Measured properties

NH4Cl (solid, 155 K) | experimental | elastic constant C12 15.4 GPa
CaO (1200 K) | experimental | elastic constant C12 58.99 GPa